Measured properties

## Si (for C, 1343 to 1673 K)
Experimental results
activation energy of diffusion: 3.1 eV

## KC8 (disordered lattice-liquid phase above Tc, assumes S(Q)=1 at 1.1 A^-1, for K, in the basal plane, 623 to 698 K)
Experimental results
activation energy of diffusion: 0.18 eV

## Si (heavily doped p-type, interstitial diffusion, for Cu, 673 to 973 K)
Experimental results
activation energy of diffusion: 0.43 eV

## Si (self-interstitial contribution to self-diffusion only, derived from gold in-diffusion profiles via kick-out model, for Si, 1073 to 1373 K)
Experimental results
activation energy of diffusion: 4.84 eV

## InAs (for Ge)
Experimental results
activation energy of diffusion: 1.17 eV

## Si (interstitial Fe, for Fe)
Experimental results
activation energy of diffusion: 0.69 eV

## Ge (for As, 853 to 1173 K)
Experimental results
activation energy of diffusion: 2.39 eV

## RbBr (for Rb, 873 to 1033 K)
Experimental results
activation energy of diffusion: 1.99 eV

## GaAs (low concentration limit, minimized vapor loss, for S)
Experimental results
activation energy of diffusion: 1.63 eV

## SiO2 (amorphous, for P)
Experimental results
activation energy of diffusion: 1.63 eV

## Ni (fcc, self-diffusion, for Ni)
Experimental results
activation energy of diffusion: 3.1 eV

## CdTe (effective, at maximum Cd pressure, for Ge, 903 to 1203 K)
Experimental results
activation energy of diffusion: 1.03 eV

## SiO2 (amorphous, film, thin gate oxide, from heavily B-doped polysilicon, for B)
Experimental results
activation energy of diffusion: 3.82 eV

## Ge (low dopant concentration, for Ga)
Experimental results
activation energy of diffusion: 3.15 eV

## BaF2 (Fm-3m, fluorite, intrinsic, for Sr)
Experimental results
activation energy of diffusion: 3.8 eV

## Ni (for W)
Experimental results
activation energy of diffusion: 3.19 eV

## ZnSiP2 (I-42d, for Cu, 900 to 1100 K)
Experimental results
activation energy of diffusion: 1 eV

## NaCl (for Sr)
Experimental results
activation energy of diffusion: 0.91 eV

## CaO (intrinsic, heated under argon, for Ca, 1738 to 2033 K)
Experimental results
activation energy of diffusion: 2.79 eV

## Ta (effective, alloy with 1 at.% D and 0.41 at.% N, for D, 210 to 300 K)
Experimental results
activation energy of diffusion: 0.16 eV

## CoO (chemical diffusion coefficient, for Co, 1273 to 1524 K)
Experimental results
activation energy of diffusion: 1.0588 eV

## Cu (for Au, 633 to 1350 K)
Experimental results
activation energy of diffusion: 2.05 eV

## Ge (for He, 1068 to 1145 K)
Experimental results
activation energy of diffusion: 0.69 eV

## Ti (P63/mmc, α, for H)
Experimental results
activation energy of diffusion: 0.537 eV

## Ge (self-diffusion, for Ge)
Experimental results
activation energy of diffusion: 2.9705 eV

## Cu (for Cu, 1113 to 1253 K)
Experimental results
activation energy of diffusion: 2.13 eV

## Cu (Fm-3m, fcc, lattice self-diffusion, for Cu)
Experimental results
activation energy of diffusion: 2.07 eV

## Pb (self-diffusion, for Pb)
Experimental results
activation energy of diffusion: 1.11 eV

## Si (from two points read off an Arrhenius plot, for Ge, 1250 to 1667 K)
Experimental results
activation energy of diffusion: 5.1 eV

## Si (intrinsic, tracer self-diffusion, for Si, 1103 to 1473 K)
Experimental results
activation energy of diffusion: 4.4 eV

## PbSe (1e+18 carriers per cm³, for Au)
Experimental results
activation energy of diffusion: 0.75 eV

## Si (for In)
Experimental results
activation energy of diffusion: 3.83 eV